Measurements on HIO3 (at 633 nm, α, r63, clamped) yield a Pockels coefficient of 4.3 pm/V. Measurements on KH2PO4 (at 589 nm, r63, unclamped, 294 K) yield a Pockels coefficient of 10.22 pm/V. Measurements on LiNbO3 (trigonal, r33) yield a Pockels coefficient of 30.9 pm/V. By experiment, one obtains for LiNbO3 (trigonal, r22, congruent) a Pockels coefficient of 3.4 pm/V. By experiment, one obtains for LiNbO3 (at 632.8 nm, r333 (r33), clamped) a Pockels coefficient of 28.8 pm/V. By experiment, one obtains for LiIO3 (at 633 nm, hexagonal, r51) a Pockels coefficient of 3.3 pm/V. Measurements on GaAs (at 3390 nm, r41, unclamped) yield a Pockels coefficient of 1.24 pm/V. By experiment, one obtains for ZnSe (at 10600 nm, zincblende, r41, unclamped) a Pockels coefficient of 2.2 pm/V. Measurements on GdCa4O(BO3)3 (at 632.8 nm, r42, unclamped, 298 K) yield a Pockels coefficient of 0.5 pm/V. By experiment, one obtains for Ba2NaNb5O15 (r13) a Pockels coefficient of 18 pm/V. Measurements on LiNbO3 (at 633 nm, r222 (r22), unclamped, absolute value, doped with 2% ZrO2, 298 K) yield a Pockels coefficient of 5.2 pm/V. Measurements on LiNbO3 (at 633 nm, r22 (r222), clamped, 0.5 mol% In-doped congruent, 298 K) yield a Pockels coefficient of 4.5 pm/V. By experiment, one obtains for BaTiO3 (at 633 nm, tetragonal, rc, clamped) a Pockels coefficient of 19 pm/V. By experiment, one obtains for Ag3AsS3 (R3c, at 632.8 nm, proustite, r33, unclamped) a Pockels coefficient of 1.57 pm/V. By experiment, one obtains for Ba0.25Sr0.75Nb2O6 (r13, absolute value, 298 K) a Pockels coefficient of 66 pm/V. Measurements on ZnTe (r41, 300 K) yield a Pockels coefficient of 3.9 pm/V. Measurements on LiNbO3 (at 632.8 nm, 3m, r33, clamped, congruent Li/Nb=0.972) yield a Pockels coefficient of 31.2 pm/V. Measurements on NaNO2 (at 546 nm, r61, unclamped, X2 polar axis) yield a Pockels coefficient of -3 pm/V. By experiment, one obtains for GaAs (at 1150 nm, r63 (= r41), adiabatic, about 10 kHz) a Pockels coefficient of 1.43 pm/V. By experiment, one obtains for Bi12GeO20 (I23, r41, dc) a Pockels coefficient of 3.4 pm/V. Measurements on GaAs (F-43m, at 1064 nm, zincblende, r41) yield a Pockels coefficient of 1.33 pm/V. By experiment, one obtains for LiNbO3 (r22, unclamped) a Pockels coefficient of 6.7 pm/V. Measurements on CdTe (at 10600 nm, r41, 298 K) yield a Pockels coefficient of 6.8 pm/V. By experiment, one obtains for Pb3MgNb2O9 (at 630 nm, field-induced orthorhombic mm2, r13, linearised, bias above 4 kV/cm along [011], 298 K) a Pockels coefficient of 69 pm/V. Measurements on InP (at 1000 nm, r41, wavelength approximate) yield a Pockels coefficient of -1.4 pm/V. Measurements on KH2AsO4 (at 550 nm, r63, unclamped) yield a Pockels coefficient of 10.9 pm/V. Measurements on LiNbO3 (at 500 nm, trigonal, r13) yield a Pockels coefficient of 9 pm/V. Measurements on GaAs (at 10600 nm, r41, unclamped, 50 Hz to 5 kHz) yield a Pockels coefficient of 1.6 pm/V. By experiment, one obtains for LiTaO3 (r51, 298 K) a Pockels coefficient of 20 pm/V. Measurements on GaAs (r41) yield a Pockels coefficient of 1.4 pm/V. By experiment, one obtains for KTiOAsO4 (at 1064 nm, r33, unclamped) a Pockels coefficient of 40 pm/V. Measurements on LiNbO3 (at 632.8 nm, r113 (r13), clamped) yield a Pockels coefficient of 7.7 pm/V.